Values from experiment

Experiments find that TlI (double-layered orthorhombic, to body-centered cubic (CsCl-type) structure, approximate, 298 K) has a transition pressure of 4.7 kbar.
Experiment gives ZnSe (to metallic phase, increasing pressure) a transition pressure of 134 kbar.
Experiment gives MnSiO3 (rhodonite, to pyroxmangite structure, approximate equilibrium boundary, 1673 K) a transition pressure of 45 kbar.
Experiments find that InP (to metallic phase, 298 K) has a transition pressure of 104 kbar.